Laboratory data

According to lab measurements, MgZn2 (polycrystal, electrical conductivity, deformed sample, 673 K) has a resistivity of 31.153 μΩ cm.
According to lab measurements, Cr5Si3 (film, 293 K) has a resistivity of 80 μΩ cm.